formula	Poisson's ratio (experimental)
Re (polycrystal, 298 K)	0.26
RbCl (Fm-3m, rock salt, Hill average from single-crystal stiffnesses, 295 K)	0.3
V (isotropic mean value)	0.36
RbCaF3 (Pm-3m, cubic perovskite, Hill average of measured single-crystal elastic constants, 298 K)	0.27
Na0.52WO3 (cubic, Hill average from measured single-crystal constants, 521 K)	0.24
GeO2 (amorphous, 298 K)	0.2
Pb (typical value, 293 K)	0.44
InAs (F-43m)	0.3
Zr (crystal bar, 298 K)	0.33
Al2O3 (alumina of density 3800 kg/m3, not fully dense, 293 K)	0.24
Ca (Fm-3m, fcc)	0.31
C (Fd-3m, film, diamond, CVD film, 60-170 um thick, 296 K)	0.07
SiC (F-43m, β, ZnS type)	0.19
NbC (cubic, 2223 K)	0.25
Si3N4 (ceramic, commercial dense grade N400)	0.24
Hf	0.3